Laboratory data

According to lab measurements, GaAs (shallow acceptor, As site, for C) has a defect level above the valence band of 0.03 eV.
In the laboratory, Si (for dislocation) shows a defect level above the valence band of 0.06 eV.
In the laboratory, Si (electron-irradiated, for interstitial aluminium-substitutional aluminium pair) shows a defect level above the valence band of 0.23 eV.
In the laboratory, Si (ion-implanted at Si-SiO2 interface, for Ba) shows a defect level above the valence band of 0.5 eV.
In the laboratory, C (Fd-3m, diamond, acceptor, substitutional, activation energy, for B) shows a defect level above the valence band of 0.37 eV.
In the laboratory, Ge (acceptor, ionization energy, for In) shows a defect level above the valence band of 0.01 eV.
According to lab measurements, CdTe (acceptor, -/2- transition, thermal ionization energy, for Cd vacancy) has a defect level above the valence band of 0.24 eV.
According to lab measurements, Si (donor, 0/+ transition, A configuration, for interstitial carbon-substitutional carbon pair (CiSiCs)) has a defect level above the valence band of 0.09 eV.
In the laboratory, GaN (green luminescence band GL2 (2.35 eV), for N vacancy) shows a defect level above the valence band of 0.43 eV.
In the laboratory, Si (acceptor, substitutional, ionisation energy, for In) shows a defect level above the valence band of 0.16 eV.
According to lab measurements, Ge (acceptor, low concentration, for Au) has a defect level above the valence band of 0.15 eV.
According to lab measurements, Si (deep donor, for interstitial-carbon-interstitial-oxygen pair) has a defect level above the valence band of 0.38 eV.
In the laboratory, Ge (double acceptor, 0/-, for Zn) shows a defect level above the valence band of 0.03 eV.
According to lab measurements, Ge (acceptor, ionisation energy, for B) has a defect level above the valence band of 0.0102 eV.
According to lab measurements, GaAs (acceptor, for V) has a defect level above the valence band of 1.27 eV.
According to lab measurements, Si (acceptor, for B) has a defect level above the valence band of 0.045 eV.